Laboratory data

Se (amorphous, specially pure, quenched) by measurement -> density 4.26 g/cm³
MgSiO3 (clinoenstatite, specific gravity) by measurement -> density 3.19 g/cm³
Gd2S3 (cubic, 298 K) by measurement -> density 6.1 g/cm³
MnI2 by measurement -> density 5.01 g/cm³
MgSiO3 (majorite) by measurement -> density 3.513 g/cm³
KAlSi2O6 (I41/a, leucite) by measurement -> density 2.5 g/cm³
Mn22.8Pd53.2P24 (amorphous) by measurement -> density 8.78 g/cm³
Na2PtCl6(H2O)6 (triclinic) by measurement -> density 2.5 g/cm³
Al2SiO4F1.89(OH)0.11 (topaz, natural, 19.50% F, 0.57% water) by measurement -> density 3.565 g/cm³
Ba2ZnGe2OS6 (tetragonal, calculated from X-ray cell) by measurement -> density 3.85 g/cm³
S (amorphous, glassy, 273 K) by measurement -> density 1.94 g/cm³
ZnSO4 (orthorhombic, 298 K) by measurement -> density 3.8 g/cm³
SiO2 (α-tridymite (high, hexagonal), high-temperature form, stable 870-1470 C) by measurement -> density 2.23 g/cm³
GaSb (cubic) by measurement -> density 5.61 g/cm³
Ni (varies ±0.03 with mechanical working) by measurement -> density 8.85 g/cm³
CaAl2Si2O7(OH)2(H2O) (Cmcm, lawsonite, from unit cell) by measurement -> density 3.088 g/cm³